Task: give the experimental result for K (Im-3m, bcc).
Answer: heat of fusion 2.3 kJ/mol

Task: give the experimental result for Li2CO3.
Answer: heat of fusion 44 kJ/mol

Q: What heat of fusion has been measured for Bi (rhombohedral, at the melting point)?
A: 11 kJ/mol.

Task: give the experimental result for Xe (solid).
Answer: heat of fusion 2.3 kJ/mol

Task: give the experimental result for Ne (solid, isotope 22Ne).
Answer: heat of fusion 0.33 kJ/mol

Task: give the experimental result for I2.
Answer: heat of fusion 16 kJ/mol

Task: give the experimental result for ZnBr2.
Answer: heat of fusion 16 kJ/mol

Task: give the experimental result for HNO3 (solid).
Answer: heat of fusion 10 kJ/mol